Values from experiment

Task: give the experimental result for Ti (film, ion-beam sputtered with Xe, 1-5 um thick, expanded lattice, 0.1-1% noble gas impurity).
Answer: superconducting temperature 2.52 K

Q: What superconducting temperature has been measured for Nb3Sn (zero field)?
A: 18.1 K.